Experiments find that Co2Cr0.6Fe0.4Al (polycrystal, B2, not annealed) has a resistivity of 90 μΩ cm.
Experiments find that Au0.265Pd0.735 (400 K) has a resistivity of 27.95 μΩ cm.
Experiment gives Ti (P63/mmc, hcp (α), in the basal plane, 500 K) a resistivity of 78.3 μΩ cm.
Experiments find that Sm (rhombohedral, 298 K) has a resistivity of 88 μΩ cm.
Experiment gives Ti (hcp) a resistivity of 47.8 μΩ cm.
Experiments find that Na (conductivity, 198 K) has a resistivity of 2.8 μΩ cm.
Experiment gives Cu (bulk metal, 293 K) a resistivity of 1.72 μΩ cm.
Experiments find that Ru (298 K) has a resistivity of 7.8 μΩ cm.